Experimental results

Experiments find that Mg1.854Fe0.144SiO4 (olivine) has an elastic constant C22 of 197.6 GPa.
Experiment gives Al2SiO5 (sillimanite, 298 K) an elastic constant C22 of 232 GPa.
Experiments find that Mg0.94Fe0.06SiO3 (orthorhombic pyroxene, 298 K) has an elastic constant C22 of 167 GPa.
Experiment gives FeSO4(H2O)7 (monoclinic, unique axis along z) an elastic constant C22 of 36 GPa.
Experiment gives KAlSi3O8 (microcline, 298 K) an elastic constant C22 of 169 GPa.
Experiment gives CaMgSiO4 (monticellite (olivine), 298 K) an elastic constant C22 of 150 GPa.
Experiment gives KNbO3 (orthorhombic) an elastic constant C22 of 270 GPa.
Experiments find that RbTiOPO4 has an elastic constant C22 of 142 GPa.
Experiments find that Co2SiO4 (700 K) has an elastic constant C22 of 186.2 GPa.
Experiments find that CaMg(SiO3)2 (monoclinic, monoclinic, unique axis along z) has an elastic constant C22 of 238 GPa.
Experiment gives NaNO2 (294 K) an elastic constant C22 of 55.8 GPa.
Experiment gives S (α) an elastic constant C22 of 12.68 GPa.
Experiments find that BaSO4 (barite, 298 K) has an elastic constant C22 of 78.1 GPa.
Experiments find that LiCsSO4 (orthorhombic, 298 K) has an elastic constant C22 of 62 GPa.
Experiments find that Mg1.84Fe0.15SiO4 (olivine) has an elastic constant C22 of 192 GPa.
Experiment gives LiAlSi2O6 (spodumene, 298 K) an elastic constant C22 of 199 GPa.
Experiment gives Mg1.8Fe0.2SiO4 (olivine, 300 K) an elastic constant C22 of 197.1 GPa.
Experiment gives Na0.396K0.005Mg0.537Ca0.550Fe0.072Cr0.022Ti0.007Mn0.001Al0.433Si1.971O6 (omphacite, hydrous, ~710 ppm water, 298 K) an elastic constant C22 of 210 GPa.
Experiment gives Ba2NaNb5O15 (orthorhombic 2mm) an elastic constant C22 of 247 GPa.
Experiment gives Mg0.8Fe0.2SiO3 (orthorhombic) an elastic constant C22 of 160.5 GPa.
Experiment gives Co2SiO4 (300 K) an elastic constant C22 of 194.7 GPa.
Experiment gives CaSO4(H2O)2 (gypsum, 298 K) an elastic constant C22 of 65.2 GPa.
Experiment gives U (α, 298 K) an elastic constant C22 of 198.6 GPa.
Experiments find that MgSiO3 (perovskite (orthorhombic), 298 K) has an elastic constant C22 of 525 GPa.